Experimental results

## SiO2 (quartz, free (constant stress), along a)
Measured results
static permittivity: 4.5